Experimental results

- Si (shallower of two divacancy electron traps, for divacancy): defect level below the conduction band (measured) 0.22 eV
- Si (minority-carrier trap, p-type Czochralski Si, for oxygen precipitate): defect level below the conduction band (measured) 0.43 eV
- GaP (donor on P site, second bound electron, thermal emission activation energy, for O): defect level below the conduction band (measured) 0.76 eV
- SiC (4H, acceptor, Z2- level of Z1/2, activation energy, tentative assignment, for C vacancy): defect level below the conduction band (measured) 0.66 eV